Measured properties

In the laboratory, Re (P63/mmc, hcp, 773 K) shows a resistivity of 52.6 μΩ cm. According to lab measurements, ThN (high-density zone-melted, interpolated between measurements, 1200 K) has a resistivity of 69.4 μΩ cm. In the laboratory, Au0.558Pd0.442 (70 wt% Au, 300 K) shows a resistivity of 18.54 μΩ cm. In the laboratory, ZrN (cubic) shows a resistivity of 13.6 μΩ cm. According to lab measurements, W (bulk) has a resistivity of 5.6 μΩ cm. In the laboratory, PtSi (film, typical value for thermally formed silicide) shows a resistivity of 35 μΩ cm. In the laboratory, Cu0.9903Zn0.0097 (293 K) shows a resistivity of 1.97 μΩ cm. According to lab measurements, Pu (β, body-centred monoclinic, 473 K) has a resistivity of 110 μΩ cm. In the laboratory, ZrN0.879 (298 K) shows a resistivity of 37 μΩ cm. In the laboratory, WSi2 (film, co-sputtered, sintered at 1000 C) shows a resistivity of 70 μΩ cm. According to lab measurements, Cr (polycrystal, 78.2 K) has a resistivity of 0.5 μΩ cm. In the laboratory, Hf (polycrystal, 200 K) shows a resistivity of 21 μΩ cm.